Measurements on Ti0.8619Cr0.1381 (Im-3m, β (bcc), brine quenched, 298 K) yield an elastic constant C11 of 139.9 GPa.
By experiment, one obtains for Mg (adiabatic, 298 K) an elastic constant C11 of 58.5 GPa.
Measurements on VN (film, cubic, epitaxial single-crystal film on MgO(001), 2.6 um thick) yield an elastic constant C11 of 537 GPa.
By experiment, one obtains for Al (298 K) an elastic constant C11 of 105.6 GPa.
Measurements on Cu (adiabatic, 293 K) yield an elastic constant C11 of 171 GPa.
By experiment, one obtains for InAs (F-43m, zincblende, 298 K) an elastic constant C11 of 83 GPa.
Measurements on Ar (solid, 82.3 K) yield an elastic constant C11 of 2.38 GPa.
By experiment, one obtains for KF (Fm-3m, NaCl type, 300 K) an elastic constant C11 of 64.8 GPa.
Measurements on Co2Hf yield an elastic constant C11 of 256 GPa.
By experiment, one obtains for Ni an elastic constant C11 of 243.6 GPa.
By experiment, one obtains for ZnO an elastic constant C11 of 208.8 GPa.
By experiment, one obtains for CdS an elastic constant C11 of 85.6 GPa.
By experiment, one obtains for CsI (Pm-3m, CsCl structure, adiabatic, 298 K) an elastic constant C11 of 24.5 GPa.
Measurements on NaF (Fm-3m, villiaumite, 298 K) yield an elastic constant C11 of 97.1 GPa.
Measurements on CaF2 (293 K) yield an elastic constant C11 of 170.78 GPa.
By experiment, one obtains for PbMg0.2233Nb0.4467Ti0.33O3 (poled, small signal, laboratory grade) an elastic constant C11 of 115 GPa.
Measurements on Ca5(PO4)3F (fluorapatite, natural Durango crystal, adiabatic, 298 K) yield an elastic constant C11 of 150.5 GPa.
By experiment, one obtains for KCl0.402Br0.598 (298 K) an elastic constant C11 of 36.3 GPa.
Measurements on NH4Br (solid, 320 K) yield an elastic constant C11 of 33.89 GPa.
Measurements on Fe (cubic) yield an elastic constant C11 of 233.1 GPa.
Measurements on TiO2 (P42/mnm, rutile) yield an elastic constant C11 of 270.1 GPa.
By experiment, one obtains for SrO (Fm-3m, rock salt) an elastic constant C11 of 160.1 GPa.
Measurements on BaF2 (Fm-3m, fluorite, adiabatic, 295 K) yield an elastic constant C11 of 89.48 GPa.
By experiment, one obtains for Pr (P63/mmc, α, double close-packed hexagonal, 300 K) an elastic constant C11 of 49.35 GPa.
Measurements on KBr (Fm-3m, NaCl structure, adiabatic, 77 K) yield an elastic constant C11 of 41.8 GPa.
By experiment, one obtains for SrF2 (adiabatic, 298 K) an elastic constant C11 of 125 GPa.
Measurements on RbF (Fm-3m, rock salt) yield an elastic constant C11 of 57 GPa.
Measurements on Cd0.7Mn0.3Te (F-43m, zincblende) yield an elastic constant C11 of 52 GPa.
By experiment, one obtains for SrCu2(BO3)2 (tetragonal, low temperature) an elastic constant C11 of 258 GPa.
Measurements on SiO2 (quartz, X-cut) yield an elastic constant C11 of 86 GPa.
By experiment, one obtains for Lu (P63/mmc, hcp, adiabatic, 300 K) an elastic constant C11 of 86.23 GPa.
Measurements on Al (extrapolated to 0 K, 0 K) yield an elastic constant C11 of 114.3 GPa.